Values from experiment

As (R-3m, rhombohedral (A7)) by measurement -> density 5.766 g/cm³
NbO (cubic) by measurement -> density 7.3 g/cm³
Cu9Fe9S16 (P-42m, mooihoekite) by measurement -> density 4.37 g/cm³
FeS (P4/nmm, mackinawite, natural mineral, minor Ni) by measurement -> density 4.3 g/cm³
Li4SnS4 (orthorhombic, 100 K) by measurement -> density 2.6 g/cm³
Cr23C6 (complex fcc) by measurement -> density 6.75 g/cm³
Sr(Cd0.33Nb0.67)O3 (perovskite-type) by measurement -> density 5.705 g/cm³
Fe1.47Mg5.53Si8O22(OH)2 (Pnma, anthophyllite) by measurement -> density 3.111 g/cm³
Ge0.4Na0.6Sb0.6Te1.6 (cubic, calculated from lattice parameters; quenched, metastable) by measurement -> density 5.53 g/cm³
CuEr3SiS7 (hexagonal, calculated from X-ray cell) by measurement -> density 5.785 g/cm³
NH4MnO4 (orthorhombic) by measurement -> density 2.29 g/cm³
U (initial density of shock-compression sample) by measurement -> density 18.9 g/cm³